Values from experiment

formula, source, vacancy formation energy [kJ/mol]
"Mo (Im-3m, bcc)", experimental, 289
Ta, experimental, 300